Experiments find that AlPO4 (orthorhombic (pseudotetragonal)) has a unit cell of c = 6.994 Å. Experiment gives Ca12Al14O33 (mayenite) a unit cell of a = 11.97 Å. Experiments find that Nb3Rh0.95Co0.05 (Pm-3n, Cr3Si type) has a unit cell of a = 5.135 Å. Experiment gives WC (orthorhombically distorted WC, strained precipitate in (W,Ti)C matrix, C-centred orthorhombic cell) a unit cell of a = 2.908 Å, b = 5.023 Å, c = 2.84 Å. Experiment gives MgV2O4 (Fd-3m, spinel) a unit cell of a = 8.4 Å. Experiments find that CaAl2Si2O7(OH)2(H2O) (lawsonite) has a unit cell of a = 5.846 Å, b = 8.788 Å, c = 13.129 Å. Experiment gives Fe0.5Rh0.5 (cF4) a unit cell of a = 3.74 Å. Experiment gives AuBa2Y0.6Ca0.4Cu2O7 (powder, Au-1212, nominal composition) a unit cell of a = 3.83 Å, c = 12.111 Å. Experiments find that BaSiF6 (R-3m, 180 K) has a unit cell of a = 7.198 Å, c = 7.02 Å. Experiment gives Ti2AlNb (O, orthorhombic, approximate stoichiometry) a unit cell of c = 4.67 Å. Experiment gives SrZrO3 (perovskite, perovskite cell with doubled a) a unit cell of a = 8.218 Å. Experiments find that FeZn7 (P63/mcm, δ1k) has a unit cell of c = 57.222 Å.